Laboratory data

Cr was studied experimentally, and its melting point equals 1920 °C. Mn3O4 was studied experimentally, and its melting point equals 1567 °C. CdSnAs2 was studied experimentally, and its melting point equals 593 °C. Pb4Tb2Te7 (incongruent) was studied experimentally, and its melting point equals 873 °C. Ni3Bi2S2 (parkerite) was studied experimentally, and its melting point equals 688 °C. As measured, FeCl2 is found to have a melting point of 683 °C. Ne (solid) was studied experimentally, and its melting point equals -248.57 °C. CoSi2 was studied experimentally, and its melting point equals 1330 °C. As measured, As (α, rhombohedral, under 28 atm) is found to have a melting point of 817.1 °C. Ni (99.98% Ni commercial grade) was studied experimentally, and its melting point equals 1453 °C. As measured, Ba4.23Na1.77Nb9.77Ti0.23O30 (grown from melt of x = 0.25) is found to have a melting point of 1440 °C. GaPt3 was studied experimentally, and its melting point equals 1374 °C. Re2O7 was studied experimentally, and its melting point equals 297 °C. As measured, Cu2FeSn3S8 (high-temperature form, congruent) is found to have a melting point of 850 °C. As measured, NaBr (cubic) is found to have a melting point of 755 °C. Se (metallic) was studied experimentally, and its melting point equals 217.4 °C.